## Tl (P63/mmc, hcp, 273 K)
Lab-measured results
thermal conductivity: 0.502 W/(cm K)

## In0.53Ga0.47As (298 K)
Lab-measured results
thermal conductivity: 0.05 W/(cm K)